Reported measurements

Task: give the experimental result for NaCl (for Sr, 873 to 1023 K).
Answer: diffusion prefactor D0 0.0413 cm²/s